Values from experiment

SiO2 (amorphous, film, for As) by measurement -> activation energy of diffusion 4.7 eV
CoO (chemical diffusion, not self-diffusion, for Co) by measurement -> activation energy of diffusion 1.0581 eV
W (for Mo, 1909 to 2658 K) by measurement -> activation energy of diffusion 5.88 eV
Fe (γ, for Fe) by measurement -> activation energy of diffusion 2.9444 eV